Values from experiment

Q: What standard entropy has been measured for NiSe (298 K)?
A: 75.2 J/(mol K).

Task: give the experimental result for NiS (α).
Answer: standard entropy 53 J/(mol K)

Task: give the experimental result for VN0.465 (298 K).
Answer: standard entropy 26.7 J/(mol K)

Q: What standard entropy has been measured for VO1.30 (298 K)?
A: 41.95 J/(mol K).